PbNb2O6 (ceramic, poled ceramic) | measured | piezoelectric coefficient d33 100 pC/N